Ta2S (shortest Ta-Ta, between antiprism centres along column, for Ta-Ta) | lab-measured | bond length 2.8 Å
NiS (P63/mmc, NiAs type, for Ni-Ni) | lab-measured | bond length 2.7 Å
AlN (P63mc, wurtzite, the three bonds not along c, for Al-N) | lab-measured | bond length 1.9 Å
TlBa2Ca2Cu3O9 (P4/mmm, Tl-1223, short apical bonds of flattened octahedron, for Tl-O, along c) | lab-measured | bond length 2 Å
CeNiSi2 (Cmcm, CeNiSi2 type, for Ni-Si) | lab-measured | bond length 2.3 Å
Gd2Cl3 (shared edges of Gd6 octahedra, for Gd-Gd) | lab-measured | bond length 3.4 Å
Fe3W3C (Fe3W3C type, cF112, Fe(1)-Fe(2), for Fe-Fe) | lab-measured | bond length 2.4 Å
K2Pt(CN)4Cl0.3(H2O)3 (Pt-Pt spacing along stacked-anion chain, for Pt-Pt) | lab-measured | bond length 2.9 Å